Laboratory data

## Fe7.8Co39Ni31.2Si6B16 (amorphous, melt-spun wire)
Measured results
Curie temperature: 379 °C